Bandgap
- Nb₅SiB₂: 0 eV
- Cd₄SiSe₆: 1.95 eV